Laboratory data

formula & method & band gap [eV] \\
\hline
SiC (R3m, 21R, indirect, exciton energy gap, optical absorption, 77 K) & experiment & 2.85 \\
CaTaO2N (orthorhombic perovskite) & experiment & 2.4 \\